As measured, U2Ti4O12(OH)2 (at 589 nm, orthobrannerite, metamict natural mineral, isotropic) is found to have a refractive index of 2.33.
SrMoO4 (at 589 nm, middle principal value) was studied experimentally, and its refractive index equals 1.921.
As measured, Cu(IO3)2 (at 589 nm, α, least principal value) is found to have a refractive index of 1.88.
As measured, K3Ni(CN)3S(H2O) (at 589 nm, least principal value) is found to have a refractive index of 1.49.
LiF (at 213.86 nm, 293 K) was studied experimentally, and its refractive index equals 1.4323.
As measured, Sr2B11O16(OH)5(H2O) (at 589 nm, veatchite, least principal value) is found to have a refractive index of 1.551.
As measured, CaLiAl3BeSi2O10(OH)2 (at 589 nm, bityite, middle principal value) is found to have a refractive index of 1.652.
SrCl2(H2O)6 (at 589 nm, along c) was studied experimentally, and its refractive index equals 1.4857.
As measured, K5Nd(SO4)4 (at 488 nm, least principal value) is found to have a refractive index of 1.556.
As measured, As33Se67 (amorphous, film, at 1550 nm) is found to have a refractive index of 2.64.
Cu2SO5 (at 589 nm, dolerophane, middle principal value) was studied experimentally, and its refractive index equals 1.82.
As measured, KCaAl3Si3O12(H2O)5 (at 589 nm, willhendersonite) is found to have a refractive index of 1.511.
Al2SiO5 (at 589 nm, fibrolite (sillimanite), greatest principal value) was studied experimentally, and its refractive index equals 1.68.
As measured, KLiFeAl(OH)2Si3AlO10 (at 589 nm, zinnwaldite, greatest principal value) is found to have a refractive index of 1.58.
As measured, Ge (film, infrared, within transparent range from 1.7 um) is found to have a refractive index of 4.
(ZrO2)1(Al2O3)0.75 (film, at 632.8 nm, sol-gel film on Si, annealed at 750 C, nominal composition from precursor ratio) was studied experimentally, and its refractive index equals 1.68.